Researchers measured URu2Si2 (weak magnetism) and found that its Néel temperature is 17.5 K.
When NiS (P63/mmc, NiAs type, stoichiometric, quenched phase; coincides with metal to non-metal transition) is measured, the Néel temperature is 265 K.